Measured properties

Researchers measured Cu2S (α, constant value given for 298-376 K, 298 K) and found that its heat capacity is 20 cal/(mol K).